In the laboratory, Ni0.9107Cu0.0187Si0.0706 (fcc, modified Curie-Weiss fit with Pauli term) shows a Curie-Weiss temperature of 330 K.